## AcOF (fluorite, metal-anion distance, O and F not distinguished, for Ac-(O,F))
Lab-measured results
bond length: 2.573 Å

## In2O3 (Ia-3, bixbyite, In(2) d site, middle of three pairs, for In-O)
Lab-measured results
bond length: 2.19 Å

## FeF2 (rutile type, the other two bonds of the octahedron, for Fe-F)
Lab-measured results
bond length: 2.002 Å

## Ir (Fm-3m, A1 (cubic closest-packed), for Ir-Ir)
Lab-measured results
bond length: 2.709 Å